Laboratory data

Measurements on PbSO3 (scotlandite, calculated from X-ray cell) yield a density of 6.456 g/cm³.
By experiment, one obtains for CaMoO4 (I41/a, powellite) a density of 4.23 g/cm³.
Measurements on NaCl (rock salt) yield a density of 2.17 g/cm³.
Measurements on Mo2B5 (R-3m) yield a density of 7.454 g/cm³.
Measurements on Fe2SiO4 (orthorhombic, 298 K) yield a density of 4.3 g/cm³.
By experiment, one obtains for C (diamond, 300 K) a density of 3.52 g/cm³.
Measurements on La2S3 (γ) yield a density of 4.93 g/cm³.
Measurements on WC (simple hexagonal, theoretical density) yield a density of 15.77 g/cm³.
By experiment, one obtains for Al2O3 (artificial alumina, 99.98% pure) a density of 3.9 g/cm³.
Measurements on CuSO4(H2O)5 (chalcanthite, from specific gravity) yield a density of 2.29 g/cm³.
Measurements on B10H14 yield a density of 0.948 g/cm³.
Measurements on Mg2FeAl2(SiO4)3 (Ia-3d, garnet (rhodolite), natural gem, approximate composition) yield a density of 3.84 g/cm³.